composition	bond length (experimental) [Å]
Mg(AlH4)2 (P-3m1, trigonal, average, for Al-H)	1.617
LiSbF6 (rhombohedral LiSbF6 type, for Sb-F)	1.88
Ti6Sn5 (P63/mmc, α, hP22, for Ti-Ti)	2.845
MnPSe3 (R-3, for Mn-Se)	2.71
Gd2O3 (for Gd-O)	2.32
Y0.6Pr0.4Ba2Cu3O7 (orthorhombic, Pr-O(2) bond, shared Y/Pr site, for Pr-O)	2.4354
Sr2Fe0.9V0.1MoO6 (I4/m, powder, double perovskite, Fe-O(2), 4 bonds per octahedron, for Fe-O, 300 K)	1.978
Bi1.8Ce0.2Mo3O12 (powder, ordered defect scheelite, Mo(2)-O(8) bond, longest of five, for Mo-O)	2.23
Fe (α, for Fe-Fe)	2.5
CeCl3(H2O)7 (shortest of four bridging Ce-Cl distances, acentric refinement, for Ce-Cl)	2.895
AlSb (F-43m, zincblende, for Al-Sb)	2.656
PbCl2 (shortest of several unequal bonds, for Pb-Cl)	2.86
BaBe2Si2O7 (mean over SiO4 tetrahedra, for Si-O)	1.626
VS4 (patronite, within S2 pairs, for S-S)	2.03
TlTe (I4/mcm, W5Si3 derivative, shortest Te-Te, for Te-Te)	3.09
Ag2Cr2O7 (mean non-bridging Cr-O bond, for Cr-O)	1.62
VOF3 (to terminal F, for V-F)	1.7
Ar (solid, for Ar-Ar)	3.755
Cs5Mo21Se23 (P63/m, shortest Mo-Mo distance, within Mo(1) triangle, for Mo-Mo)	2.652
Cs2Ti3Nb12Cl27O8 (mean, apical (outer) Cl ligand, for Nb-Cl)	2.611
ZrS3 (P21/m, ZrSe3 type, monoclinic, shortest metal-anion distance, for Zr-S)	2.601
Ni55Ge45 (amorphous, for Ge-Ni, 298 K)	2.31
Fe3O4 (Fd-3m, spinel, tetrahedral A site, for Fe-O)	1.883
Pb2Cl2CO3 (P4/mbm, phosgenite, shortest, for Pb-Cl)	2.95
(NH4)2HPO4 (average P-O bond length, for P-O)	1.539
MnO2 (Pnma, ramsdellite, average Mn-O distance, for Mn-O)	1.88
Al4.8Si1.2O9.6 (Pbam, 2/1-mullite, tetrahedral T-O3, mixed Al/Si site, average structure, for (Al,Si)-O)	1.6676
Mg0.3Fe0.7SiO3 (clinohypersthene (clinopyroxene), mean of 7 bonds, M2 site, for Fe-O)	2.297
Ni6Al2(OH)16CO3(H2O)4 (takovite, for Ni-O)	2.03
K2Sr(Pt(CN)4)2(H2O)6 (P21/m, intra-chain Pt-Pt stacking distance, for Pt-Pt)	3.33
Mg3SiO4F1.8(OH)0.2 (mean over SiO4 tetrahedra, for Si-O)	1.63
NbN (δ', for Nb-N)	2.205